Measured properties

composition	defect level below the conduction band (lab-measured) [meV]
Al0.5In0.5P (donor, for Se)	72